Q: What density has been measured for Ba8Sn4S15 (orthorhombic)?
A: 4.403 g/cm³.

Task: give the experimental result for Zr (initial density of shock-compression sample).
Answer: density 6.49 g/cm³

Task: give the experimental result for Cs4(SeO4)(HSeO4)2(H3AsO4) (P21, directly measured).
Answer: density 3.782 g/cm³

Q: What density has been measured for Mn3O4?
A: 4.85 g/cm³.

Q: What density has been measured for Ca5(PO4)3F (P63/m, apatite)?
A: 3.3 g/cm³.

Q: What density has been measured for NaBr (cubic crystals, 298 K)?
A: 3.2 g/cm³.

Q: What density has been measured for Mn3O4 (I41/amd, hausmannite, natural mineral, specific gravity)?
A: 4.722 g/cm³.

Task: give the experimental result for H3PO4 (P21/c, monoclinic, 298 K).
Answer: density 2 g/cm³